Laboratory data

According to lab measurements, SnBr4 (298 K) has a formation enthalpy of -90 kcal/mol.
In the laboratory, KNO3 (298 K) shows a formation enthalpy of -118 kcal/mol.
In the laboratory, TiBr3 (298 K) shows a formation enthalpy of -131 kcal/mol.
According to lab measurements, CoS2 (298 K) has a formation enthalpy of -34 kcal/mol.
In the laboratory, Nd2Te3 (298 K) shows a formation enthalpy of -190 kcal/mol.
In the laboratory, Mn(OH)2 (amorphous, precipitated, 298.15 K) shows a formation enthalpy of -166 kcal/mol.
According to lab measurements, CuSO4(H2O) has a formation enthalpy of -259 kcal/mol.
In the laboratory, Mg(OH)2 (precipitated solid, 291 K) shows a formation enthalpy of -219 kcal/mol.